Values from experiment

compound	static permittivity (measured)
Bi0.86Sm0.14FeO3 (film, approximate, thin film at phase boundary)	400
AlP (F-43m, zincblende, 298 K)	9
KAl2(AlSi3O10)(OH)2 (muscovite, 100 Hz to 100 MHz, natural clear ruby mica, 299 K)	5.4
H2 (solid, normal hydrogen, at triple point, 13.957 K)	1.287
CaNb2O6 (ceramic, at 6.9 GHz)	17.3
BaTiO3 (P4mm, tetragonal, constant stress, [111]-poled engineered domains, 80 um domain size, along [111])	1299
CdS (film, clamped (constant strain), along c)	9.5
LaGaO3 (Pnma, orthorhombic, at 1 MHz)	25
ZnTe (F-43m, zincblende)	9.3
Sr3TaGa3Si2O14 (Ca3Ga2Ge4O14 type, along c)	17.9
SrTiO3 (film, thin film by pulsed laser deposition on TiN/Si, highest value)	270
Na0.65Ca0.35Al1.35Si2.65O8 (plagioclase (andesine), radio frequency)	6.2
Ca0.9Pb0.1Ti0.9Fe0.05Nb0.05O3 (ceramic, at microwave frequency)	164
Al2O3 (R-3c, ceramic, α, at 1 kHz, 99.9% pure, grain size 1-6 um, 298 K)	9.9
NH4H2PO4 (clamped, in the basal plane)	58
SiO2 (amorphous, film, 1 kHz to 1 MHz, 298 K)	3.9
Bi0.5Pb0.5Gd0.025Fe0.475Ti0.5O3 (ceramic, tetragonal perovskite, at 10 kHz, 298 K)	135.1
NaBr (Fm-3m, B1, at 2 MHz)	6.1
Zr0.8Sn0.2TiO4 (ceramic, microwave frequency, hot forged at 1350 °C)	38
SiO2 (quartz, constant strain (clamped), in the basal plane)	4.5
SiO2 (amorphous, fused quartz, at 60 Hz, 298 K)	3.78
MnWO4 (ceramic, wolframite, microwave frequency)	14.8
La0.6Y1.4O3 (film, hexagonal)	26
Pr2O3 (gate dielectric)	30
TiO2 (at 10 GHz)	85
Ba3MgNb2O9 (ceramic, at microwave frequency)	31
Bi4V2O11 (made by combustion synthesis)	63
BaZnF4 (at 100 MHz, along c, 298 K)	10
SiO2 (amorphous, 100 Hz to 10 GHz, 300 K)	3.8
CdTe (F-43m, zincblende, low frequency)	10.3
CuCl (zincblende, clamped)	7.5
LiH3(SeO3)2 (tensor component 11, along x1 axis, 298 K)	13